Laboratory data

formula	superconducting temperature (measured) [K]
Tl2Ba2CuO6	83